Experimental results

As2S3 (amorphous, at 800 nm) by measurement -> refractive index 2.5
ZrO2 (film, visible) by measurement -> refractive index 2
SiO2 (P42/mnm, at 589 nm, stishovite, mean over directions) by measurement -> refractive index 1.8
K2Pt(NO2)2Cl4 (isomer with NO2 trans to Cl, middle principal value) by measurement -> refractive index 1.8
NaAl3(PO4)2(OH)4 (P21/c, at 589 nm, brazilianite, Palermo sample, greatest principal value) by measurement -> refractive index 1.6
Ca2Al2SiO7 (at 589 nm, tetragonal, in the basal plane) by measurement -> refractive index 1.7
ZnS (at 360 nm, hexagonal, 6mm, along c) by measurement -> refractive index 2.7
(NH4)4CdCl6 (at 589 nm) by measurement -> refractive index 1.6
PbMoO4 (I41/a, at 589 nm, wulfenite, along c) by measurement -> refractive index 2.3
SiO2 (amorphous, before irradiation) by measurement -> refractive index 1.5
LiF (at 640 nm, 298 K) by measurement -> refractive index 1.4
LiNbO3 (at 600 nm, trigonal, distorted ilmenite type, along c) by measurement -> refractive index 2.2
Na2S2O3(H2O)5 (at 535 nm, least principal value) by measurement -> refractive index 1.5
TiO2 (P42/mnm, powder, rutile, filler pigment, single average value) by measurement -> refractive index 2.8
B2O3 (amorphous, at 589 nm) by measurement -> refractive index 1.4
Na4P2O6(H2O)10 (at 589 nm, monoclinic, greatest principal value) by measurement -> refractive index 1.5
S (at 671 nm, orthorhombic, middle principal value, 293 K) by measurement -> refractive index 2
Pb5(PO4)3Cl (P63/m, at 589 nm, pyromorphite, along c) by measurement -> refractive index 2
CaSi2O5(H2O)2 (at 589 nm, nekoite, middle principal value) by measurement -> refractive index 1.5
CaF2 (Yb-doped) by measurement -> refractive index 1.4
NaNO3 (green light, in the basal plane) by measurement -> refractive index 1.6
ZnS (at 532 nm, α (hexagonal), along c) by measurement -> refractive index 2.4
GaSb (near the band gap, on its long-wavelength side, 300 K) by measurement -> refractive index 3.8
PbCO3 (Pnma, at 512.9 nm, cerussite, greatest principal value) by measurement -> refractive index 2.1